Experimental results

When Ti3O5 (α, 298.15 K) is measured, the formation enthalpy is -2459.1 kJ/mol.
Researchers measured Ca9.65(PO4)5.02(CO3)0.98F2.27 (apatite, 298.15 K) and found that its formation enthalpy is -13033 kJ/mol.
When Ag2S (orthorhombic, 298.15 K) is measured, the formation enthalpy is -31.8 kJ/mol.
When PuO2 is measured, the formation enthalpy is -1058.1 kJ/mol.
When Cu2O (298.15 K) is measured, the formation enthalpy is -170.71 kJ/mol.
When In2Te3 is measured, the formation enthalpy is -192 kJ/mol.
When CuBiTe2 (298 K) is measured, the formation enthalpy is -61.3 kJ/mol.
Researchers measured LaOCl and found that its formation enthalpy is -1011 kJ/mol.